Measured properties

- TiC: thermal conductivity (experimental) 17.2 W/(m K)
- Ag0.7Pd0.3 (293 K): thermal conductivity (experimental) 60 W/(m K)
- VN (cubic, 293 K): thermal conductivity (experimental) 11.72 W/(m K)
- Ag (99.99% pure, 77 K): thermal conductivity (experimental) 420 W/(m K)